Experimental results

Researchers measured Ca5(PO4)3OH (at 589 nm, hydroxyapatite, approximate, mean index of crystallites) and found that its refractive index is 1.65.
Researchers measured TiO2 (P42/mnm, at 589 nm, rutile, greatest principal value) and found that its refractive index is 2.903.
Researchers measured BaB2(SiO4)2 (at 589 nm, greatest principal value) and found that its refractive index is 1.656.
When MgSO4(H2O)7 (at 656 nm, middle principal value, 293 K) is measured, the refractive index is 1.4532.
Researchers measured CaMg(B3O4(OH)3)2(H2O)3 (P2/c, at 589 nm, hydroboracite, least principal value) and found that its refractive index is 1.52.
Researchers measured Sr0.75Ba0.25Nb2O6 (at 633 nm, tetragonal 4mm, in the basal plane) and found that its refractive index is 2.3117.
Researchers measured CaSO4 (at 589 nm, anhydrite, middle principal value, 298 K) and found that its refractive index is 1.576.
When ZnO (at 589 nm, zincite, greatest principal value) is measured, the refractive index is 2.029.
When Sc2O3 (film, at 550 nm) is measured, the refractive index is 1.86.
Researchers measured KTeF5(H2O) (at 589 nm, greatest principal value) and found that its refractive index is 1.46.
Researchers measured CsBr (at 30000 nm) and found that its refractive index is 1.61.
When ZnS (P63mc, at 589 nm, wurtzite, higher of two principal indices) is measured, the refractive index is 2.378.
When MgAsO3(OH)(H2O)7 (C2/c, at 589 nm, rösslerite, monoclinic, greatest principal value) is measured, the refractive index is 1.51.
Researchers measured RbH2PO4 (at 1000 nm, along c) and found that its refractive index is 1.4704.
When Al2Si6Be3O18 (P6/mcc, at 589 nm, beryl, along c) is measured, the refractive index is 1.562.
Researchers measured KBF4 (at 589 nm, avogadrite, middle principal value) and found that its refractive index is 1.3245.